Laboratory data

## Fe2O3 (alpha, at Sn impurity nuclei, for Sn, 80 K)
Measured results
hyperfine field: 130 kOe

## Mn4N (ε, Mn_II site, characteristic peak of broad spectrum, parallel to magnetisation, for Mn, 300 K)
Measured results
hyperfine field: 32.3 kOe

## Fe0.96Co0.04 (film, Fe with no Co in first two shells, electrodeposited, for Fe)
Measured results
hyperfine field: 332 kOe

## Ti0.72Fe2.28O4 (Fd-3m, spinel, Fe2+, subspectrum 3, for Fe, 4.2 K)
Measured results
hyperfine field: 281 kOe

## Eu3O4 (Eu2+ site, for Eu, 1.2 K)
Measured results
hyperfine field: 305 kOe

## FeS (troilite, for Fe, 77 K)
Measured results
hyperfine field: 320 kOe

## Rh2MnSn (Fm-3m, L2_1 Heusler, Sn site, for Sn, 77 K)
Measured results
hyperfine field: 21 kOe

## Y3Fe5O12 (tetrahedral Fe3+ site, for Fe, 300 K)
Measured results
hyperfine field: 392 kOe

## Mn3Sn (P63/mmc, D0_19, for Sn, 0 K)
Measured results
hyperfine field: 45 kOe

## Fe0.91C0.09 (martensite, Fe without near C neighbours, for Fe, 65 K)
Measured results
hyperfine field: 357 kOe

## CaFe3O5 (Cmcm, iron(III) site, for Fe, 90 K)
Measured results
hyperfine field: 504 kOe

## V2O3.04 (polycrystal, 57Fe-doped sample, for Fe, 4.2 K)
Measured results
hyperfine field: 273 kOe

## Fe (dilute implanted Ca impurity, 21% of atoms, field negative, for Ca)
Measured results
hyperfine field: 100 kOe

## Y2Fe17N2.6 (18h-equivalent site, for Fe, 85 K)
Measured results
hyperfine field: 344 kOe

## Fe2O3 (γ (maghemite), for Fe, 298 K)
Measured results
hyperfine field: 506 kOe

## CoF2 (dilute Fe2+ impurity from 57Co decay, for Fe, 11 K)
Measured results
hyperfine field: 245 kOe